Values from experiment

Researchers measured BaMg0.33333Ta0.66667O3 (cubic perovskite, 300 K) and found that its linear thermal expansion coefficient is 9 10⁻⁶/K. When Al2O3 (whiskers) is measured, the linear thermal expansion coefficient is 7.7 10⁻⁶/K. Researchers measured V (286 to 1373 K) and found that its linear thermal expansion coefficient is 10.9 10⁻⁶/K. When SiO2 (α-quartz, along c) is measured, the linear thermal expansion coefficient is 7.1 10⁻⁶/K.